[experimental] Nd2Zr2O7 (Fd-3m, pyrochlore): unit cell = a = 10.67 Å
[experimental] H2 (P63/mmc, hcp): unit cell = a = 3.77 Å, c = 6.1 Å
[experimental] CrSb2 (γ oP6): unit cell = a = 6.02 Å
[experimental] Sr2Nd3F(SiO4)3 (P63/m, apatite): unit cell = a = 9.609 Å, c = 7.116 Å
[experimental] KBr (298 K): unit cell = a = 6.6 Å
[experimental] Fe(OH)1.5Cl0.5 (α, CdI2 type): unit cell = a = 3.32 Å, c = 5.52 Å
[experimental] Fe1.02Mn0.92Mg0.04SiO4 (olivine): unit cell = a = 4.844 Å, b = 10.577 Å, c = 6.146 Å
[experimental] GdFe2 (as prepared, not degassed, possible hydrogen contamination): unit cell = a = 7.367 Å
[experimental] NaHoS2 (R-3m, α-NaFeO2 type): unit cell = a = 3.949 Å, c = 19.86 Å
[experimental] Rh2Al9 (D8d): unit cell = a = 8.721 Å, b = 6.428 Å, c = 6.352 Å
[experimental] TiO0.69 (NaCl-related): unit cell = a = 4.221 Å
[experimental] SeO2 (P42/mbc, C47): unit cell = a = 8.353 Å, c = 5.051 Å
[experimental] BaFe12O19 (P63/mmc, powder, magnetoplumbite-type hexagonal): unit cell = a = 5.887 Å, c = 23.189 Å
[experimental] Tl2Ba2CaCu2O8 (I4/mmm): unit cell = a = 3.857 Å, c = 29.312 Å
[experimental] Tb3I(SiS4)2: unit cell = a = 15.645 Å, b = 7.614 Å, c = 10.647 Å
[experimental] SO2 (orthorhombic): unit cell = a = 6.07 Å, b = 5.94 Å, c = 6.14 Å
[experimental] CrN (Fm-3m, carlsbergite (halite type)): unit cell = a = 4.16 Å
[experimental] CdTiO3 (R-3, ilmenite): unit cell = c = 14.907 Å
[experimental] NiS (R3m, millerite, 298 K): unit cell = a = 9.616 Å, c = 3.152 Å
[experimental] Ca2(H2O)10Al4Si12O32 (goosecreekite): unit cell = b = 17.56 Å, c = 7.35 Å
[experimental] PbFe12O19 (M-type hexagonal ferrite): unit cell = a = 5.877 Å, c = 23.02 Å
[experimental] CuHgSeBr (orthorhombic): unit cell = a = 10.201 Å, b = 4.312 Å, c = 9.256 Å
[experimental] TbI3 (R-3, BiI3 type): unit cell = a = 7.526 Å, c = 20.838 Å
[experimental] Cu2FeSnS4 (tetragonal (stannite)): unit cell = a = 5.454 Å